Experimental results

By experiment, one obtains for V (heat of atomization at 25 C, 298 K) a cohesive energy of 515 kJ/mol. By experiment, one obtains for Ge (standard sublimation enthalpy, 298 K) a cohesive energy of 372 kJ/mol. Measurements on Te (standard atomisation enthalpy at 298 K, 298 K) yield a cohesive energy of 197 kJ/mol. Measurements on Ru (P63/mmc, hcp, standard enthalpy of atomisation at 298 K, 298 K) yield a cohesive energy of 651 kJ/mol. Measurements on Ti (standard enthalpy of atomisation from the element's standard state, not 0 K energy) yield a cohesive energy of 474 kJ/mol. By experiment, one obtains for Ru (heat of atomization) a cohesive energy of 642.7 kJ/mol. By experiment, one obtains for K (enthalpy of sublimation) a cohesive energy of 90 kJ/mol. Measurements on Cs (standard enthalpy of atomisation) yield a cohesive energy of 79 kJ/mol. By experiment, one obtains for Ni (sublimation enthalpy to atoms at 298 K, 298 K) a cohesive energy of 430.1 kJ/mol. By experiment, one obtains for In (sublimation enthalpy at 298.15 K, 298 K) a cohesive energy of 237 kJ/mol. Measurements on Al (fcc, 0 K) yield a cohesive energy of 324 kJ/mol. By experiment, one obtains for Os (0 K) a cohesive energy of 790 kJ/mol.